## LaCuO2.5 (powder, orthorhombic)
Measured results
unit cell: a = 5.55 Å, b = 10.48 Å, c = 3.88 Å

## Ti2Cu3 (P4/nmm, Ti2Cu3 type)
Measured results
unit cell: c = 14.02 Å

## FeNb3Se10
Measured results
unit cell: c = 10.27 Å

## Mg2Si (Fm-3m, fluorite)
Measured results
unit cell: a = 6.37 Å

## FeF2(H2O)4 (R-3m, form A, disordered rhombohedral, hexagonal axes)
Measured results
unit cell: a = 9.5 Å, c = 4.82 Å

## GaPO4 (trigonal (quartz form), 1023 K)
Measured results
unit cell: a = 4.97 Å, c = 11.11 Å

## Sb2MnBa (I4/mmm, D023)
Measured results
unit cell: a = 4.53 Å, c = 24.34 Å

## Cu2GeTe3 (tetragonal, doubled c cell)
Measured results
unit cell: a = 5.96 Å, c = 11.85 Å

## Ca3Fe2(SiO4)3 (andradite)
Measured results
unit cell: a = 12.05 Å

## YbOBr (P4/nmm, PbFCl type)
Measured results
unit cell: a = 3.78 Å

## K2Zn(NH2)4 (monoclinic)
Measured results
unit cell: a = 7.47 Å, b = 7.01 Å, c = 13.28 Å

## Al6Si2O13 (mullite)
Measured results
unit cell: a = 7.57 Å, b = 7.68 Å, c = 2.88 Å